Values from experiment

- TeO2: bulk plasmon energy (experimental) 23 eV
- MoSe2 (all 18 valence electrons, q perpendicular to c, in the basal plane): bulk plasmon energy (experimental) 22 eV
- BaF2 (plasmon involving metal np band): bulk plasmon energy (experimental) 26.4 eV
- MgO: bulk plasmon energy (experimental) 22.3 eV
- Al2O3 (average from 2p loss, variable): bulk plasmon energy (experimental) 24.4 eV
- Al (film, from p-polarized light transmission minimum, not energy loss): bulk plasmon energy (experimental) 14.8 eV
- ZnTe: bulk plasmon energy (experimental) 15.5 eV
- Pb: bulk plasmon energy (experimental) 13 eV